composition & method & Vickers hardness [kgf/mm²] \\
\hline
B4C (load 1 kgf) & experiment & 3160 \\
AlN (ceramic, hot-pressed, fully dense, 298 K) & experiment & 1560 \\
Al2O3 & experiment & 2070 \\
Dy (polycrystal, as-cast, 298 K) & experiment & 55 \\
Si3N4 (ceramic, commercial sintered ceramic) & experiment & 1500 \\
Ti0.61Nb0.39 (polycrystal, β, annealed 800 C, water quenched) & experiment & 150 \\
Ag0.942Pt0.058 (polycrystal, annealed) & experiment & 40 \\
Au (polycrystal, annealed, 99.99% purity) & experiment & 30 \\
FeMnCrCoNi (polycrystal, fcc, as-cast, dendritic, microhardness, 298 K) & experiment & 159 \\
VSi2 & experiment & 1400 \\
FeS2 (marcasite) & experiment & 1110 \\
Al2O3 (load 0.05 kgf) & experiment & 1920 \\
NiAs (niccolite, anisotropic sections) & experiment & 336 \\
Fe (873 K) & experiment & 27 \\
TiVO3(OH) (P21/c, tivanite, 50 g load) & experiment & 650 \\
Mo (annealed) & experiment & 200 \\
Yb (10 kg load) & experiment & 21 \\
Au (fcc) & experiment & 23 \\
Th & experiment & 46 \\
TiO2 (I41/amd, anatase, natural mineral, 50 g load) & experiment & 601 \\
TiN (face-centred cubic, HV0.1) & experiment & 2450 \\
SrF2 ((111) face) & experiment & 163 \\
WC (hexagonal, load 0.05 kgf) & experiment & 2400 \\
BeO (ceramic) & experiment & 1200 \\